Measured properties

Q: What activation energy of diffusion has been measured for Fe (fcc, for C)?
A: 1.4 eV.

Task: give the experimental result for Si (for Al).
Answer: activation energy of diffusion 3.5 eV

Q: What activation energy of diffusion has been measured for RbCl (vacancies plus vacancy pairs, for Cl, 849 to 973 K)?
A: 1.9 eV.

Q: What activation energy of diffusion has been measured for NiCr2O4 (Fd-3m, spinel, 65Ni tracer, for Ni)?
A: 3.2 eV.

Task: give the experimental result for C (graphite, for C).
Answer: activation energy of diffusion 7.1 eV

Q: What activation energy of diffusion has been measured for Al2O3 (R-3c, α (corundum), proposed to be extrinsically controlled, for O)?
A: 8.2 eV.

Task: give the experimental result for Ti (Im-3m, β, below about 1200 C, for Be).
Answer: activation energy of diffusion 1.7 eV

Task: give the experimental result for Si (mean of several published measurements, for Ga).
Answer: activation energy of diffusion 3.3 eV